Experimental results

As measured, Pm (3p1/2, for Pm) is found to have a core-level binding energy of 1471.4 eV.

As measured, La (5s, for La) is found to have a core-level binding energy of 36 eV.

Cs11O3 (5p1/2, Cs in Cs11O3 cluster, for Cs) was studied experimentally, and its core-level binding energy equals 13.3 eV.

As measured, FeS2 (Pa-3, pyrite, 2p3/2, Au 4f7/2 at 83.9 eV, for Fe, 298 K) is found to have a core-level binding energy of 707.4 eV.

Ga (Ga 2p3/2, for Ga) was studied experimentally, and its core-level binding energy equals 1116.6 eV.

As measured, Mo0.85Re0.15S2 (3d5/2, Mo surrounded by 6 Mo atoms, for Mo) is found to have a core-level binding energy of 229.6 eV.

As measured, Ce2O3 (3d5/2, lower-energy peak of doublet, assigned as main peak, for Ce) is found to have a core-level binding energy of 884 eV.

As measured, AlF3 (powder, η, Al 2s, main species, referenced to Au 4f7/2 at 84 eV, for Al) is found to have a core-level binding energy of 123.1 eV.

Sb2Te3 (film, Sb 3d, higher-energy peak of doublet, Te/Sb2Te3 film, for Sb) was studied experimentally, and its core-level binding energy equals 538.2 eV.

Fe2O3 (1s, referenced to adventitious C 1s at 284.9 eV, for O) was studied experimentally, and its core-level binding energy equals 529.9 eV.

As measured, Os (4f5/2, for Os) is found to have a core-level binding energy of 52 eV.

In (3p3/2, for In) was studied experimentally, and its core-level binding energy equals 665.4 eV.

Ni2P (2p3/2, for Ni) was studied experimentally, and its core-level binding energy equals 853.1 eV.

La0.9Ce0.1MnO3 (powder, perovskite, Mn 2p, lowest of three fitted components; nominal composition, A-site deficient, for Mn) was studied experimentally, and its core-level binding energy equals 641.6 eV.

As measured, Sm(IO3)3 (3d3/2, relative to vacuum level, for Sm) is found to have a core-level binding energy of 1118.6 eV.

As measured, Rb (4s1/2, for Rb) is found to have a core-level binding energy of 30 eV.

As measured, YBa2Cu3O6.95 (orthorhombic, 5p3/2, relative to Fermi level, for Ba) is found to have a core-level binding energy of 13.3 eV.

Fe3O4 (2p3/2, peak maximum of mixed Fe2+ and Fe3+, for Fe) was studied experimentally, and its core-level binding energy equals 710.3 eV.

Al(OH)3 (bayerite, O 1s, for O) was studied experimentally, and its core-level binding energy equals 531.4 eV.

LiMn2O4 (spinel, Mn 3p, approximate, unresolved Mn3+/Mn4+ peak, referenced to C 1s at 284.5 eV, for Mn) was studied experimentally, and its core-level binding energy equals 49.3 eV.

Lu (5p1/2, for Lu) was studied experimentally, and its core-level binding energy equals 33.6 eV.

Pb (5d3/2, for Pb) was studied experimentally, and its core-level binding energy equals 20.18 eV.

SiO2 (powder, Si 2p, for Si) was studied experimentally, and its core-level binding energy equals 102.3 eV.

As measured, Li2O (O 1s, for O) is found to have a core-level binding energy of 528.7 eV.